[experimental] Ca2MnO3.7F0.3 (I4/mmm, powder, K2NiF4 type, from measured lattice constants, 298 K): density = 4.003 g/cm³
[experimental] YCa4O(BO3)3: density = 3.31 g/cm³
[experimental] Co87.4P12.6 (amorphous, electrodeposited foil): density = 7.97 g/cm³
[experimental] CaSr(VO3)2(OH)2(H2O)3 (delrioite, measured specific gravity): density = 3.1 g/cm³
[experimental] YbHCl (P4/nmm, PbFCl type (matlockite), X-ray density): density = 6.875 g/cm³
[experimental] TmH2 (Fm-3m, fluorite): density = 8.61 g/cm³
[experimental] Yb (Im-3m, bcc, high-temperature phase, above 798 C): density = 6.54 g/cm³
[experimental] Mn3O4 (I41/amd, hausmannite, specific gravity of mineral): density = 4.81 g/cm³
[experimental] BeO (bromellite): density = 3.03 g/cm³
[experimental] CaSO4(H2O)2 (gypsum, specific gravity of pigment): density = 2.36 g/cm³
[experimental] KAlSi3O8 (orthoclase, mean specific gravity of gem material): density = 2.56 g/cm³
[experimental] Ni0.951V0.049 (polycrystal, 293 K): density = 8.85 g/cm³
[experimental] K3Na8Fe(SO4)6(NO3)2(H2O)6 (ungemachite, calculated from X-ray cell): density = 2.259 g/cm³
[experimental] BaSnO3 (perovskite type): density = 7.232 g/cm³
[experimental] RuS2 (Pa-3, pyrite, 298 K): density = 6.248 g/cm³
[experimental] NbCl5 (C2/m, monoclinic): density = 2.78 g/cm³
[experimental] ZnS (F-43m, zincblende, natural, 0.38 wt% Fe, 0.34 wt% Co): density = 4.033 g/cm³
[experimental] BN (γ (dense hexagonal)): density = 3.49 g/cm³
[experimental] TlF (orthorhombic, 277 K): density = 8.23 g/cm³
[experimental] VOSeO3(H2O) (298 K): density = 3.506 g/cm³
[experimental] PbO2 (scrutinyite): density = 9.87 g/cm³
[experimental] Zn3N2 (anti-Mn2O3 type): density = 6.4 g/cm³
[experimental] In11Sn5.5S22 (monoclinic, a = 1563.6 pm cell): density = 4.99 g/cm³
[experimental] KHS(H2O)0.5 (298 K): density = 1.7 g/cm³